The accepted value for the band gap of CdGaInS4 is 2.58 eV. CsCdCeSe3 exhibits a band gap of 2.4 eV. Consider cadmium thiogallate (CdGa2S4), which has a band gap of 3.44 eV. Another example is Cd0.9Zn0.1Te, with a band gap of 1.57 eV.